Experimental results

- KHgCl3: formation enthalpy (lab-measured) -671.1 kJ/mol
- MgBr2 (P-3m1, C6, trigonal, 298 K): formation enthalpy (lab-measured) -517.4 kJ/mol
- LiAlSi2O6 (α-spodumene): formation enthalpy (lab-measured) -3055 kJ/mol
- Ba(ClO3)2: formation enthalpy (lab-measured) -740 kJ/mol
- FeCr2O4: formation enthalpy (lab-measured) -1407.2 kJ/mol
- Ni(NO3)2(H2O)6: formation enthalpy (lab-measured) -2212 kJ/mol
- S2O7 (298 K): formation enthalpy (lab-measured) -813.5 kJ/mol
- NiSO4(H2O)7 (morenosite, 298 K): formation enthalpy (lab-measured) -2976.5 kJ/mol
- TiO (298 K): formation enthalpy (lab-measured) -542.9 kJ/mol
- CrO2 (298 K): formation enthalpy (lab-measured) -610 kJ/mol
- Fe(ClO4)2(H2O)6 (298 K): formation enthalpy (lab-measured) -2068.6 kJ/mol
- Al(OH)3 (gibbsite, 298 K): formation enthalpy (lab-measured) -1293.3 kJ/mol
- Na2MoO4 (cubic, 298 K): formation enthalpy (lab-measured) -1534.3 kJ/mol
- VBr3 (298 K): formation enthalpy (lab-measured) -447.9 kJ/mol
- P (red, 298 K): formation enthalpy (lab-measured) -17.4 kJ/mol
- MgCl2 (R-3m, C19, 298 K): formation enthalpy (lab-measured) -641.1 kJ/mol
- SnBr2 (298 K): formation enthalpy (lab-measured) -243 kJ/mol
- Ag2C2: formation enthalpy (lab-measured) 350.79 kJ/mol
- Hg2Cl2 (calomel, 298.15 K): formation enthalpy (lab-measured) -265.58 kJ/mol
- V5Ge3 (tetragonal, 298 K): formation enthalpy (lab-measured) -331.8 kJ/mol
- CsO2 (298 K): formation enthalpy (lab-measured) -289.5 kJ/mol
- Ba1.238UO3.407 (298.15 K): formation enthalpy (lab-measured) -1868 kJ/mol
- HgS (red, 298 K): formation enthalpy (lab-measured) -57.7 kJ/mol
- VN (fcc): formation enthalpy (lab-measured) -217.1 kJ/mol
- UO4(H2O)2 (298.15 K): formation enthalpy (lab-measured) -1784 kJ/mol
- Mn3(PO4)2(H2O)6 (298 K): formation enthalpy (lab-measured) -4863.5 kJ/mol
- Co2C (298 K): formation enthalpy (lab-measured) 16.8 kJ/mol
- MgSiO3 (enstatite, assessed for consistency with phase equilibria, 298 K): formation enthalpy (lab-measured) -1545.6 kJ/mol
- VC0.88 (cubic): formation enthalpy (lab-measured) -102 kJ/mol
- V2O5 (298.15 K): formation enthalpy (lab-measured) -1550.6 kJ/mol
- TmI3 (hexagonal, 298 K): formation enthalpy (lab-measured) -582 kJ/mol
- SbBr3 (298 K): formation enthalpy (lab-measured) -251 kJ/mol